Values from experiment

When Ba2Fe30O46 (X-type hexagonal ferrite) is measured, the density is 5.29 g/cm³. When HfH2 (tetragonal, 298 K) is measured, the density is 11.37 g/cm³. When Hf5Si3 (P63/mcm, D8_8 hexagonal, calculated from lattice constants) is measured, the density is 10.8 g/cm³. When Ag0.4966Pd0.5034 is measured, the density is 11.2 g/cm³.